Cs2KMnF6 (I4/mmm, tetragonal distorted elpasolite) | experimental | unit cell a = 6.317 Å, c = 9.265 Å